[measured] FeAs2 (löllingite, natural mineral): heat capacity = 74.4 J/(mol K)
[measured] UO3 (298 K): heat capacity = 81.56 J/(mol K)
[measured] Be3N2 (cubic, 298 K): heat capacity = 64.36 J/(mol K)
[measured] Si (listed as c_v, 293 K): heat capacity = 19.7 J/(mol K)